Laboratory data

formula	linear thermal expansion coefficient (measured) [10⁻⁶/K]
MgFeNbO5 (pseudobrookite, Cmcm setting, along c, 293 to 793 K)	14.1
Y2O3 (1073 K)	8.1
TiC (approximate)	8.3
Er2W3O12 (orthorhombic, along b, 473 to 1073 K)	-3.35
Si (1200 K)	4.5
UO2 (approximate mean value, 273 to 1273 K)	10
In0.99Zr0.01O1.505	8.826
Cd (along a, 100 K)	10.7